Fe2O3(H2O) (298 K) was studied experimentally, and its formation enthalpy equals -1118.8 kJ/mol.
As measured, CdCl2 is found to have a formation enthalpy of -391.8 kJ/mol.
As measured, VC (fcc metal sublattice, 298 K) is found to have a formation enthalpy of -100 kJ/mol.
As measured, P4O10 (relative to red phosphorus, 298 K) is found to have a formation enthalpy of -2940 kJ/mol.